Experimental results

compound & method & melting point [K] \\
\hline
Hg (rhombohedral, A10) & experiment & 234.31 \\
BiB3O6 (C2) & experiment & 999 \\
Rb2Te2O5 & experiment & 783 \\
Ta & experiment & 3260 \\
W2C (approximate) & experiment & 3050 \\
K2Si2O5 (gamma) & experiment & 1318 \\
Ba2Si3O8 & experiment & 1720 \\
Tl2GeTe5 (incongruent, approximate) & experiment & 540 \\
WCl6 & experiment & 550 \\
CoAs3 (skutterudite) & experiment & 1230 \\
SrZrO3 (perovskite) & experiment & 2883 \\
KCN (cubic) & experiment & 907.7 \\
Al (polycrystal, commercial purity, 99.5-99.7% Al) & experiment & 933 \\
FeI2 & experiment & 863 \\
CdNa4(P3O9)2 & experiment & 968 \\
EuB6 (complex melting behaviour) & experiment & 2800 \\
LiH & experiment & 955 \\
CoTl4(P3O9)2 (incongruent) & experiment & 754 \\
HfC (face-centred cubic) & experiment & 4160 \\
LaAlO3 (pseudocubic perovskite) & experiment & 2380 \\
LiZnP & experiment & 1123 \\
Tl(PO3)3 & experiment & 1063 \\
Ba & experiment & 993 \\
Hg (solid, lower limit of tabulated liquid range) & experiment & 234 \\